Measurements on YBa2Cu3O6 (tetragonal) yield a bulk modulus of 125 GPa.